Experimental results

- Cu3TmTe3 (P-3, 2.8e+20 carriers per cm³, trigonal): Seebeck coefficient (measured) 225 μV/K
- NbC0.85: Seebeck coefficient (measured) -4 μV/K
- Pd (573 K): Seebeck coefficient (measured) -18.8 μV/K
- TaN (298 K): Seebeck coefficient (measured) -1.6 μV/K
- Dy (500 K): Seebeck coefficient (measured) 0.9 μV/K
- HfB2 (298 K): Seebeck coefficient (measured) -1 μV/K
- Pt (absolute thermopower, smoothed reference values, 1073 K): Seebeck coefficient (measured) -18.19 μV/K
- CuAlO2 (film, 2.8e+17 carriers per cm³, delafossite, p-type, sputtered, annealed 30 min, oxygen-excess CuAlO2.01, 300 K): Seebeck coefficient (measured) 120 μV/K
- Pt (1873 K): Seebeck coefficient (measured) -30.6 μV/K
- Mo (80 K): Seebeck coefficient (measured) -0.2 μV/K
- Pd (1800 K): Seebeck coefficient (measured) -55.42 μV/K
- Cr5B3: Seebeck coefficient (measured) -6.2 μV/K
- FeSi2 (α): Seebeck coefficient (measured) 2.1 μV/K
- ZrC0.628: Seebeck coefficient (measured) 0.1 μV/K
- Pt (1100 K): Seebeck coefficient (measured) -18.77 μV/K
- Bi2S3 (Pnma, polycrystal, 2.6e+19 carriers per cm³, orthorhombic, n-type, doped with 0.5 wt% HfCl4, 298 K): Seebeck coefficient (measured) -133 μV/K
- Fe (99.95% pure, 373 K): Seebeck coefficient (measured) 11.8 μV/K
- Sb (polycrystal, rhombohedral, 600 K): Seebeck coefficient (measured) 40 μV/K
- PbTe (polycrystal, 6.2e+18 carriers per cm³, n-type, pressed, approximate, 300 K): Seebeck coefficient (measured) -160 μV/K
- Rb (100 K): Seebeck coefficient (measured) -3.6 μV/K
- Nb0.962Zr0.038 (polycrystal, high-purity wire, annealed at 1000 C, 280 K): Seebeck coefficient (measured) -0.4 μV/K
- Pt (773.1 K): Seebeck coefficient (measured) -13.79 μV/K
- Nd0.1Co4Sb12 (9e+19 carriers per cm³, filled skutterudite, nominal filling, 3.2% void occupancy found): Seebeck coefficient (measured) -204 μV/K
- W (80 K): Seebeck coefficient (measured) -3.7 μV/K
- Bi2Te3 (film, 1e+20 carriers per cm³, n-type, (00l)-oriented film, in the basal plane, 298 K): Seebeck coefficient (measured) -200 μV/K
- TiNiSn (polycrystal, 1.3e+19 carriers per cm³, half-Heusler, n-type, as cast and annealed, minor Ti6Sn5 and Sn phases, 298 K): Seebeck coefficient (measured) -320 μV/K
- Pd: Seebeck coefficient (measured) -8 μV/K
- Ce (100 K): Seebeck coefficient (measured) 13.6 μV/K
- Sb2Te3 (film, 3.6e+19 carriers per cm³, p-type, 61.2% Te, deposited at 220 C): Seebeck coefficient (measured) 133 μV/K
- Cu (1300 K): Seebeck coefficient (measured) 6.91 μV/K
- CeCu2Si2 (high temperature): Seebeck coefficient (measured) 15 μV/K
- Cd (older Pb reference scale, 300 K): Seebeck coefficient (measured) 2.56 μV/K